Experimental results

## NbSe2
Lab-measured results
density: 6480 kg/m³

## ZnSe (polycrystal, standard CVD)
Lab-measured results
density: 5270 kg/m³

## MgO (323 to 373 K)
Lab-measured results
density: 3570 kg/m³

## Cu (99.95% pure)
Lab-measured results
density: 8940 kg/m³

## Bi4Ti3O12 (Fmm2)
Lab-measured results
density: 7850 kg/m³

## V2C (P63/mmc, Fe2N type)
Lab-measured results
density: 5750 kg/m³

## Al2(SO4)3(H2O)16
Lab-measured results
density: 1690 kg/m³

## CuCl2 (298 K)
Lab-measured results
density: 3386 kg/m³

## Cl2 (orthorhombic)
Lab-measured results
density: 2030 kg/m³

## Ca
Lab-measured results
density: 1548 kg/m³

## Er (hexagonal)
Lab-measured results
density: 9044 kg/m³

## SO3 (gamma, 263 K)
Lab-measured results
density: 2290 kg/m³

## NH4NO3 (solid, 298 K)
Lab-measured results
density: 1720 kg/m³

## AlI3(H2O)6 (298 K)
Lab-measured results
density: 2630 kg/m³

## UN
Lab-measured results
density: 14320 kg/m³

## Mg1.826Fe0.162SiO4 (Pnma, olivine)
Lab-measured results
density: 3316 kg/m³